{"formula": "Os (hcp, for Os-Os)", "source": "experimental", "bond length [Å]": 2.68}
{"formula": "Na2Mg(NH2BH3)4 (I41/a, for Mg-N)", "source": "experimental", "bond length [Å]": 2.104}
{"formula": "Sr2P2O7 (α, average, bridging O, for P-O)", "source": "experimental", "bond length [Å]": 1.6}
{"formula": "CaIrO3 (Cmcm, powder, post-perovskite, for Ir-O, 295 K)", "source": "experimental", "bond length [Å]": 1.97}